GaN (P63mc, wurtzite, E1, 300 K) was studied experimentally, and its zone-centre TO phonon equals 558.6 cm⁻¹.

GaN (P63mc, wurtzite, A1) was studied experimentally, and its zone-centre TO phonon equals 530 cm⁻¹.